compound, source, refractive index
"PbSeO4 (at 589 nm, least principal value)", experimental, 2